| compound | unit cell, measured |
|---|---|
| Nb3Al2N (filled β-Mn type, cubic) | a = 7.03 Å |
| Cs2Cd(H2O)2Re6S8(CN)6 (orthorhombic) | a = 18.82 Å, b = 10.83 Å, c = 13.35 Å |
| LiNiO2 (O3) | a = 2.88 Å, c = 14.19 Å |
| Ca6Si6O17(OH)2 (xonotlite) | a = 17.03 Å, b = 7.36 Å, c = 7.01 Å |
| Na3FeF6 (cryolite type) | a = 5.52 Å, b = 5.74 Å, c = 7.97 Å |
| AgBiSe2 (Fm-3m, disordered NaCl type, 298 K) | a = 5.83 Å |
| Yb0.33TaO3 (monoclinic perovskite) | a = 3.79 Å, b = 3.8 Å, c = 7.7 Å |
| Cu2ZnSiSe4 (orthorhombic, wurtzite-derived) | a = 7.82 Å |
| PbTe (Fm-3m, rocksalt, 300 K) | a = 6.47 Å |
| YBa2Cu3O7 (orthorhombic 123) | a = 3.83 Å |
| Mg4Si6O15(OH)2(H2O)6 (sepiolite) | b = 26.96 Å |
| Na2CaZrSi2O7F2 (burpalite) | a = 10.12 Å, b = 10.44 Å, c = 7.26 Å |
| Mn9Sb2Zn6Si4O28 (yeatmanite) | b = 11.68 Å, c = 9.13 Å |
| NbCr2 (P63/mmc, MgZn2 type) | a = 4.92 Å, c = 8.11 Å |
| Al5Cr (η, orthorhombic Cmcm) | a = 12.4 Å, b = 34.6 Å, c = 20.2 Å |
| Al2(WO4)3 | a = 9.14 Å, b = 12.6 Å, c = 9.06 Å |
| Ca2Mg(AsO4)2(H2O)2 (wendwilsonite) | a = 5.81 Å, b = 12.91 Å, c = 5.62 Å |
| In(PO3)3 (monoclinic, cell with a = 1355 pm) | b = 6.54 Å, c = 10.89 Å |
| UAl8Fe4 (I4/mmm, ThMn12 type) | a = 8.73 Å |
| MgSm6Ge2S14 (hexagonal) | a = 9.95 Å, c = 5.79 Å |
| ZnSO4(H2O) (gunningite, synthetic) | b = 7.59 Å |
| Pr2TeO6 (hexagonal) | a = 10.79 Å, c = 10.24 Å |
| U(PO4)(OH)(H2O)0.4 (lermontovite) | a = 9.74 Å, b = 19 Å, c = 10.1 Å |
| Bi2S3 (bismuthinite) | a = 11.15 Å, b = 11.3 Å, c = 3.98 Å |
| Pa (tI2) | a = 3.92 Å, c = 3.24 Å |
| CaMg2 (P63/mmc, MgZn2 type (C14)) | a = 6.23 Å, c = 10.12 Å |
| Pu (I4/mmm, body-centred tetragonal, In type, phase stable above 463 C) | a = 3.33 Å, c = 4.46 Å |
| BaCrO4 (hashemite, Pnma setting) | a = 9.11 Å, b = 5.54 Å, c = 7.34 Å |
| GaAs (300 K) | a = 5.65 Å |
| Li0.9Ti0.9Ni1.2F6 (P42/mnm, powder, trirutile type) | a = 4.66 Å, c = 9.21 Å |
| Ag2F (P-3m1, anti-CdI2 type) | a = 3 Å |
| La0.35Pr0.35Ca0.3MnO3 (film, tetragonally distorted perovskite, perovskite subcell (a/2), strained 300 nm film on LaAlO3) | a = 3.85 Å |